Measured properties

## Si (300 K)
Measured results
heat capacity: 20.04 J/(mol K)

## Mg2Al4Si5O18 (ceramic, cordierite, 303 K)
Measured results
heat capacity: 502 J/(mol K)

## LiInS2 (300 K)
Measured results
heat capacity: 92.8 J/(mol K)

## Sn (β (white tin), tetragonal, 298 K)
Measured results
heat capacity: 27 J/(mol K)